CsAl(SO4)2(H2O)12 was studied experimentally, and its pressure derivative of the bulk modulus equals 6. CaO (adiabatic) was studied experimentally, and its pressure derivative of the bulk modulus equals 4.8. As measured, K (298 K) is found to have a pressure derivative of the bulk modulus of 3.6. C60 (sc, orientationally ordered, 152 K) was studied experimentally, and its pressure derivative of the bulk modulus equals 16. CaO (Fm-3m, rock salt, isothermal, from single-crystal elastic constants, 298 K) was studied experimentally, and its pressure derivative of the bulk modulus equals 4.8. As measured, Ir (Fm-3m, fcc, helium pressure medium, to 140 GPa, 300 K) is found to have a pressure derivative of the bulk modulus of 5.3. Mg0.92Fe0.08O (polycrystal, approximate value) was studied experimentally, and its pressure derivative of the bulk modulus equals 3.7. CsCdF3 (Pm-3m, perovskite (cubic), adiabatic modulus, 298 K) was studied experimentally, and its pressure derivative of the bulk modulus equals 6.1. As measured, NaCl (Fm-3m, NaCl-structure, 800 K) is found to have a pressure derivative of the bulk modulus of 6.1. NaCl (adiabatic modulus, isothermal pressure derivative, 300 K) was studied experimentally, and its pressure derivative of the bulk modulus equals 5.3. As measured, RbI (Fm-3m, NaCl structure, isothermal, dB_T/dP, 298 K) is found to have a pressure derivative of the bulk modulus of 5.6. TlBr (Pm-3m, CsCl type, adiabatic, 298 K) was studied experimentally, and its pressure derivative of the bulk modulus equals 6.6. As measured, PbSe is found to have a pressure derivative of the bulk modulus of 4.9. As measured, SrTiO3 (isothermal, 298 K) is found to have a pressure derivative of the bulk modulus of 4.4. Al (isothermal modulus, 83 K) was studied experimentally, and its pressure derivative of the bulk modulus equals 4.8. As measured, FeO (magnesiowustite, isothermal) is found to have a pressure derivative of the bulk modulus of 4.9. As measured, LiCoO2 is found to have a pressure derivative of the bulk modulus of 4.1. Ni (powder, micrometre grains, Birch equation fit to 47 GPa, 298 K) was studied experimentally, and its pressure derivative of the bulk modulus equals 4.9. As measured, Os (P63/mmc, hcp) is found to have a pressure derivative of the bulk modulus of 4.5. GaN (Fm-3m, rock-salt, high-pressure phase, zero-pressure value) was studied experimentally, and its pressure derivative of the bulk modulus equals 5.5. Fe (fcc, zero-pressure value from linear pressure fit) was studied experimentally, and its pressure derivative of the bulk modulus equals 2.2. As measured, SiO2 (amorphous, isothermal, 298 K) is found to have a pressure derivative of the bulk modulus of -6.4. As measured, V2O5 is found to have a pressure derivative of the bulk modulus of 12. CaMgSi2O6 (clinopyroxene, adiabatic) was studied experimentally, and its pressure derivative of the bulk modulus equals 4.5.